{"formula": "K2SO4 (at 656 nm, orthorhombic, middle principal value)", "source": "experimental", "refractive index": 1.4928}
{"formula": "Na0.95Ca0.05Al1.05Si2.95O8 (at 589 nm, albite, greatest principal value)", "source": "experimental", "refractive index": 1.539}
{"formula": "K0.77Na0.23AlSi3O8 (at 589 nm, sanidine, natural zoned crystal, core, greatest principal value)", "source": "experimental", "refractive index": 1.527}
{"formula": "NaIO4 (I41/a, at 589 nm, H0_4, tetragonal, along c)", "source": "experimental", "refractive index": 1.743}